- LiDyF4 (I41/a, scheelite): magnetic order (experimental) antiferromagnetic
- Y2NiMnO6 (P21/c, ceramic, monoclinic double perovskite): magnetic order (experimental) ferromagnetic
- Eu(Pd0.8Au0.2)2Si2 (I4/mmm, polycrystal, ThCr2Si2 type, nominal composition): magnetic order (experimental) antiferromagnetic
- ErCuAl (P-62m, ZrNiAl type): magnetic order (experimental) ferromagnetic
- NpNi2 (Fd-3m, cubic Laves phase (MgCu2 type)): magnetic order (experimental) ferromagnetic
- EuAg0.67Si1.33 (P6/mmm, AlB2 type): magnetic order (experimental) ferromagnetic
- Cr3S4 (monoclinic): magnetic order (experimental) antiferromagnetic
- Ho2O2S (P-3m1): magnetic order (experimental) antiferromagnetic
- FeClMoO4 (tetragonal layered): magnetic order (experimental) antiferromagnetic
- Mn3NiN (Pm-3m, antiperovskite, triangular Γ5g structure below 160 K): magnetic order (experimental) antiferromagnetic
- La2NiO4 (K2NiF4 type): magnetic order (experimental) antiferromagnetic
- CeRhSi3 (tetragonal, non-centrosymmetric): magnetic order (experimental) antiferromagnetic
- Fe2MnSi (Fm-3m, L21): magnetic order (experimental) ferromagnetic
- GdCu: magnetic order (experimental) antiferromagnetic
- CrBe12: magnetic order (experimental) ferromagnetic
- Dy0.33Ho0.33Er0.33Ni (Pnma, polycrystal, FeB type): magnetic order (experimental) ferromagnetic